[measured] NaFe3Al6B3Si6O27(OH)4 (schorl, tourmaline type): unit cell = a = 16.032 Å, c = 7.149 Å
[measured] TmS (Fm-3m, NaCl type, 298 K): unit cell = a = 5.412 Å
[measured] Mn1.005CoGe0.995 (P63/mmc, powder, Ni2In type, 298 K): unit cell = a = 4.091 Å, c = 5.316 Å
[measured] MoSi2 (I4/mmm, tetragonal): unit cell = a = 3.197 Å
[measured] Ti0.455Co0.545 (cubic TiCo): unit cell = a = 2.965 Å
[measured] K2Mg2(SO4)3 (P213, langbeinite): unit cell = a = 9.919 Å
[measured] ZnGa2Se4 (defect chalcopyrite, structure assignment uncertain, 298 K): unit cell = a = 5.496 Å, c = 10.99 Å
[measured] K2HgCl4(H2O) (powder): unit cell = b = 11.662 Å, c = 8.925 Å